In the laboratory, Bi0.5Pb0.5Pt shows a superconducting temperature of 1.29 K.

According to lab measurements, GdBa2Cu3O7 has a superconducting temperature of 90 K.

In the laboratory, Re0.92V0.08 shows a superconducting temperature of 6.8 K.

According to lab measurements, Sm3C60 (orthorhombic) has a superconducting temperature of 8 K.

According to lab measurements, Y0.9Ca0.1Ba2Cu4O8 (maximum with Ca substitution) has a superconducting temperature of 91 K.

According to lab measurements, GdBa2Cu3O7 (Gd-123, highest reported, nominal oxygen content) has a superconducting temperature of 94 K.

In the laboratory, Tl2Ba2CaCu2O8 (film, Tl-2212, zero resistance, c-axis oriented film on random YSZ) shows a superconducting temperature of 99 K.

In the laboratory, AuPb3 (film) shows a superconducting temperature of 4.25 K.

In the laboratory, BaNi2(As0.923P0.077)2 (I4/mmm, tetragonal ThCr2Si2 type) shows a superconducting temperature of 3.33 K.

According to lab measurements, In0.25Sb0.75 (Pm-3m, simple cubic, metastable phase) has a superconducting temperature of 4.1 K.

According to lab measurements, Ba2CaCu2O6 (I4/mmm, maximum Tc) has a superconducting temperature of 103 K.

According to lab measurements, Be8Nb5Zr2 has a superconducting temperature of 5.2 K.

In the laboratory, FeSe0.82 (P4/nmm, α, tetragonal PbO type, approximate, Se-deficient) shows a superconducting temperature of 9 K.

According to lab measurements, Li2Pd3B has a superconducting temperature of 7.5 K.

According to lab measurements, ZrB (fcc) has a superconducting temperature of 3.3 K.

According to lab measurements, Bi2Sr2CaCu2O8 (pristine) has a superconducting temperature of 74 K.

According to lab measurements, Nb0.4Ti0.6 (composition approximate) has a superconducting temperature of 9.5 K.

In the laboratory, PrRu4Sb12 shows a superconducting temperature of 1.3 K.

In the laboratory, ZrB shows a superconducting temperature of 3 K.

In the laboratory, RuSr2Gd1.5Ce0.5Cu2O10 (ceramic, maximum slope, annealed in 62 atm O2, oxygen content 10-delta) shows a superconducting temperature of 39 K.

In the laboratory, Bi2Sr2CuO6 (approximate, from resistivity) shows a superconducting temperature of 7 K.

According to lab measurements, SN (polymeric (SN)x, approximate value) has a superconducting temperature of 0.3 K.

In the laboratory, Re0.92V0.08 (P63/mmc, A3) shows a superconducting temperature of 6.8 K.

In the laboratory, Nb3Ge (Pm-3n, film, A15, highest value in films) shows a superconducting temperature of 23 K.